CrSi2 (P6222, hexagonal C40) by measurement -> unit cell a = 4.43 Å, c = 6.37 Å